Experimental results

compound	melting point (measured) [K]
NiF2	1725
NbC (cubic)	3772
Mo	2873
Mg2Al4Si5O18 (orthorhombic, incongruent)	1745